Another example is Cu₃DyS₃, with a band gap of 1.6 eV.

InTlSnS₄'s band gap is 1.8 eV.